Mg2SiO4 (forsterite (olivine)) | lab-measured | elastic constant C23 72.8 GPa